| formula | quadrupole splitting [mm/s], measured |
|---|---|
| Gd1.85Sr0.15Cu0.95Fe0.05O4 (polycrystal, T', E site (fourfold), for Fe, 295 K) | 1.7 |